Measurements on In0.53Ga0.47As (approximate, lattice-matched heterojunction, with In0.52Al0.48As, In0.52Al0.48As's edge is higher) yield a size of the conduction band offset of 0.5 eV. By experiment, one obtains for SiO2 (amorphous, film, with Si, SiO2's edge is higher) a size of the conduction band offset of 3.2 eV. Measurements on Gd2O3 (with Si, Gd2O3's edge is higher) yield a size of the conduction band offset of 2.1 eV. Measurements on Sb2Se3 (film, from valence band offset and separately derived band gaps, with TiO2, Sb2Se3's edge is higher) yield a size of the conduction band offset of 0.74 eV.